Experimental results

According to lab measurements, Al2O3 has a melting point of 2046 °C.
In the laboratory, Al2S3 (hexagonal) shows a melting point of 1100 °C.